composition & method & density [g/cm³] \\
\hline
NH4Cr(SO4)2(H2O)12 (alum) & experiment & 1.719 \\